Values from experiment

Task: give the experimental result for Rh (mean linear, 273 to 373 K).
Answer: linear thermal expansion coefficient 8.5 10⁻⁶/K

Task: give the experimental result for Pu (Im-3m, ε, mean over phase range, on cooling).
Answer: linear thermal expansion coefficient 26.5 10⁻⁶/K

Task: give the experimental result for W (600 K).
Answer: linear thermal expansion coefficient 4.7 10⁻⁶/K

Task: give the experimental result for BeO (ceramic, 99.5% BeO, 423 to 673 K).
Answer: linear thermal expansion coefficient 7.8 10⁻⁶/K

Task: give the experimental result for NaI (Fm-3m, NaCl structure, 290 K).
Answer: linear thermal expansion coefficient 45.5 10⁻⁶/K

Task: give the experimental result for YAlO3 (perovskite).
Answer: linear thermal expansion coefficient 9 10⁻⁶/K

Task: give the experimental result for Sn (β (white tin), 298 K).
Answer: linear thermal expansion coefficient 20 10⁻⁶/K

Task: give the experimental result for Pt (99.85% Pt, 293 K).
Answer: linear thermal expansion coefficient 8.82 10⁻⁶/K

Task: give the experimental result for LaCrO3 (perovskite, high temperature).
Answer: linear thermal expansion coefficient 9.2 10⁻⁶/K

Task: give the experimental result for AgGaSe2 (I-42d, powder, chalcopyrite, along c, 301 K).
Answer: linear thermal expansion coefficient -13.3 10⁻⁶/K

Q: What linear thermal expansion coefficient has been measured for Bi0.5Sr0.5FeO3?
A: 12.4 10⁻⁶/K.

Task: give the experimental result for Al2O3 (ceramic, 99.9% alumina, 298 to 1073 K).
Answer: linear thermal expansion coefficient 8 10⁻⁶/K